Experiment gives CdS (P63mc, wurtzite, directional average) a static permittivity of 8.5.

Experiments find that NaAlSi2O6(H2O) (analcime, above 1 MHz) has a static permittivity of 5.88.

Experiments find that CaSiO3 (wollastonite) has a static permittivity of 6.6.

Experiments find that Ba0.7La0.3Zn0.4333Nb0.5667O3 (ceramic, microwave frequency) has a static permittivity of 44.7.